Values from experiment

[measured] Al2SiO5 (kyanite, along a, 298 to 1073 K): linear thermal expansion coefficient = 7.7 10⁻⁶/K
[measured] ZrO2 (monoclinic, along b, 537 K): linear thermal expansion coefficient = 3 10⁻⁶/K
[measured] In2O3 (cubic, 298 to 1273 K): linear thermal expansion coefficient = 8.66 10⁻⁶/K
[measured] W2B5 (300 to 1300 K): linear thermal expansion coefficient = 7.8 10⁻⁶/K
[measured] Ag (100 K): linear thermal expansion coefficient = 14.7 10⁻⁶/K
[measured] Pd (373 K): linear thermal expansion coefficient = 11.1 10⁻⁶/K
[measured] BaZr0.85Y0.15O3 (perovskite, oxygen-deficient (O3-delta), same dry and wet): linear thermal expansion coefficient = 8 10⁻⁶/K
[measured] Cr2O3 (ceramic, mean up to the stated temperature): linear thermal expansion coefficient = 8.4 10⁻⁶/K
[measured] C (diamond, natural): linear thermal expansion coefficient = 1.1 10⁻⁶/K
[measured] Al (Fm-3m, fcc, 99.5% purity, 293 to 373 K): linear thermal expansion coefficient = 23.5 10⁻⁶/K
[measured] Al2O3 (alpha, average from lattice expansion, reagent-grade, 293 to 1473 K): linear thermal expansion coefficient = 9.5 10⁻⁶/K
[measured] MgO (cubic, 293 to 1073 K): linear thermal expansion coefficient = 13.5 10⁻⁶/K
[measured] K2Al4(Al2Si6O20)(OH)4 (muscovite, natural mica, in the basal plane, 273 to 473 K): linear thermal expansion coefficient = 8.9 10⁻⁶/K
[measured] ZrW2O8 (γ (orthorhombic), high-pressure phase quenched to ambient, 20 to 300 K): linear thermal expansion coefficient = -1 10⁻⁶/K
[measured] Ta (2000 K): linear thermal expansion coefficient = 8.4 10⁻⁶/K
[measured] W2C (298 to 773 K): linear thermal expansion coefficient = 3.58 10⁻⁶/K
[measured] B4C (ceramic, rhombohedral, 293 to 1073 K): linear thermal expansion coefficient = 4.5 10⁻⁶/K
[measured] Cr3B4 (300 to 1300 K): linear thermal expansion coefficient = 11.8 10⁻⁶/K
[measured] Ti (commercial purity, typical): linear thermal expansion coefficient = 8.82 10⁻⁶/K
[measured] Ru (hexagonal, along c, 298 K): linear thermal expansion coefficient = 8.6 10⁻⁶/K
[measured] HfO2: linear thermal expansion coefficient = 5.85 10⁻⁶/K
[measured] Al (Fm-3m, fcc): linear thermal expansion coefficient = 23.3 10⁻⁶/K
[measured] Pu (γ, 493 to 553 K): linear thermal expansion coefficient = 35 10⁻⁶/K
[measured] Pu2C3 (300 to 1053 K): linear thermal expansion coefficient = 14.7 10⁻⁶/K
[measured] Al0.5Ga0.5PO4 (F-43m, high cristobalite, cubic, above transition at 340 C): linear thermal expansion coefficient = 5.52 10⁻⁶/K
[measured] Ta (Im-3m, bcc): linear thermal expansion coefficient = 7.5 10⁻⁶/K
[measured] KBr (6 K): linear thermal expansion coefficient = 0.025 10⁻⁶/K
[measured] KCl (Fm-3m, 300 K): linear thermal expansion coefficient = 36.5 10⁻⁶/K
[measured] LiSrAlF6 (Cr3+-doped laser crystal, along a): linear thermal expansion coefficient = 18 10⁻⁶/K
[measured] ZrO2 (monoclinic, along a, 300 to 1032 K): linear thermal expansion coefficient = 6.8 10⁻⁶/K
[measured] Al2SiO5 (kyanite, natural sample, along c, 298 to 1073 K): linear thermal expansion coefficient = 10.61 10⁻⁶/K
[measured] CsCl (Pm-3m, CsCl structure, 270 K): linear thermal expansion coefficient = 45.6 10⁻⁶/K